H2O (ice, 253 K) | measured | heat capacity 35.13 J/(mol K)
CuCl2 (α, 298.15 K) | measured | heat capacity 71.865 J/(mol K)
TiF4 | measured | heat capacity 114 J/(mol K)
WO3 (298 K) | measured | heat capacity 73.8 J/(mol K)
Pb (Fm-3m, fcc (A1), 298 K) | measured | heat capacity 26.82 J/(mol K)
La2O3 (300.3 K) | measured | heat capacity 107.3 J/(mol K)
Ru (hcp, 298 K) | measured | heat capacity 24.1 J/(mol K)
Mn (mean over 0-100 C, 273 to 373 K) | measured | heat capacity 25.3 J/(mol K)
Rb (298 K) | measured | heat capacity 28.61 J/(mol K)
SrZrO3 (300 K) | measured | heat capacity 100 J/(mol K)
Si (mean over range, 273 to 373 K) | measured | heat capacity 19.1 J/(mol K)
Ni (293 K) | measured | heat capacity 25.5 J/(mol K)
Na (293 K) | measured | heat capacity 28.7 J/(mol K)
B4C | measured | heat capacity 49.8 J/(mol K)
SiO2 (300 K) | measured | heat capacity 42.3 J/(mol K)
SnO2 (P42/mnm, rutile, 298 K) | measured | heat capacity 52.95 J/(mol K)